Reported measurements

compound	Néel temperature (experimental) [K]
Nd (P63/mmc, dhcp (ABAC), hexagonal sites)	19
EuSe (Fm-3m, NaCl type)	4.58
NdCo2Ge2 (I4/mmm)	28
La0.5Ca0.5MnO3 (from ferromagnetic to antiferromagnetic state on cooling)	155
NdRh2Si2	55
CoS	358
MnSe	147
NiS (P63/mmc, NiAs type, first-order transition)	260
CuCrS2 (phase I, non-stoichiometric, 10% of Cu atoms interstitial)	43
CeRu2Si1.5Ge0.5	8
MnF2 (polycrystal)	67.3
CoCl2(H2O)6 (C2/m, monoclinic)	2.3
Cs2MnCl4(H2O)2	1.81
U2N2P (P-3m1)	366
HoPdSn	3
YMnO3 (P63cm, hexagonal)	72
In4CrI6	2.9
USb	214
BiCr0.8Ga0.2O3 (powder, monoclinic)	81
DyMn2Ge2 (Mn sublattice; ferromagnetic at low temperature)	438
TbB6 (sample contaminated with other boride phases)	23
CeOs4Sb12 (Im-3, filled skutterudite, approximate, zero field)	1
FeV2Se4	94.5
PrGa2 (hexagonal, to incommensurate modulated phase)	7.3